Bandgap
- Tl₂Au₄S₃: 1.63 eV
- InTlSnS₄: 1.8 eV